Reported measurements

Measurements on BaZr0.15Ti0.85O3 (film, perovskite, at 100 kHz) yield a static permittivity of 850. By experiment, one obtains for Al2O3 (alumina) a static permittivity of 9.5. Measurements on V2O5 (along a) yield a static permittivity of 37. Measurements on MgO (Fm-3m, periclase, 100 Hz to 100 MHz, 298 K) yield a static permittivity of 9.7. Measurements on BeO (ceramic, at 1 MHz) yield a static permittivity of 6.9. Measurements on Pb(Zn0.33333Nb0.66667)0.92Ti0.08O3 (along [111], 298 K) yield a static permittivity of 1000. By experiment, one obtains for Na0.485K0.485La0.01Nb0.95Ta0.05O3 (ceramic, at 10 kHz) a static permittivity of 815. Measurements on Ca0.5Ba0.5Sc0.5Nb0.5O3 (ceramic, microwave frequency) yield a static permittivity of 47. Measurements on S (along a) yield a static permittivity of 3.8. Measurements on Ca5Nb2Ti0.4Hf0.6O12 (ceramic, at microwave frequency) yield a static permittivity of 32. By experiment, one obtains for BaSO4 (Pnma, polycrystal, baryte structure, 298 K) a static permittivity of 9.6. By experiment, one obtains for Ba3MgTa2O9 (ceramic, complex perovskite, at microwave frequency) a static permittivity of 25. By experiment, one obtains for La1.2Y0.8O3 (film, hexagonal, annealed at 600 °C) a static permittivity of 26. By experiment, one obtains for Pb(Fe0.5Ta0.5)O3 (along polar axis, 300 K) a static permittivity of 3000. By experiment, one obtains for ZnO (for shear acoustic mode, 300 K) a static permittivity of 8.3. By experiment, one obtains for Ba0.5Sr0.5TiO3 (ceramic, perovskite, at 1-100 MHz, about 95% dense, tape-cast) a static permittivity of 1600. Measurements on ThO2 (ceramic, dense-sintered) yield a static permittivity of 17. By experiment, one obtains for CdS (greenockite, unclamped, along c) a static permittivity of 10. Measurements on K2Ni(SO4)2(H2O)6 (along a) yield a static permittivity of 7.1. By experiment, one obtains for (Bi0.5Na0.5)0.7(Bi0.5K0.5)0.3TiO3 (ceramic, poled, free, eps33, 0.2 wt% La2O3 added) a static permittivity of 1070. By experiment, one obtains for SnO2 (in the basal plane) a static permittivity of 14. By experiment, one obtains for SiO2 (quartz, 293 K) a static permittivity of 4.5. By experiment, one obtains for Mg2SiO4 (forsterite, at 1 MHz) a static permittivity of 6.2. Measurements on ZnSe (low frequency, cubic) yield a static permittivity of 9.1. By experiment, one obtains for Na0.5Bi4.5Ti4O15 (combustion-synthesised material) a static permittivity of 82. By experiment, one obtains for SiO2 (gate oxide) a static permittivity of 3.9. Measurements on LiNa3MoO4(H2O)6 (at 1 kHz, along c, 298 K) yield a static permittivity of 5.3. Measurements on GaAs (high-resistivity, oscillator fit to measured far-infrared index, 300 K) yield a static permittivity of 13. Measurements on Na2HAsO4(H2O)12 (along a) yield a static permittivity of 7.3. By experiment, one obtains for CaMg(CO3)2 (R-3, dolomite, at 100 MHz, along c, 293 K) a static permittivity of 6.8. Measurements on SiO2 (α-quartz, constant strain (clamped), along a) yield a static permittivity of 4.4. Measurements on Ba8Ta6ZnO24 (ceramic, at microwave frequency) yield a static permittivity of 29.